| formula | melting point [°C], experimental |
|---|---|
| Mg2Sn (Fm-3m, CaF2 type) | 770 |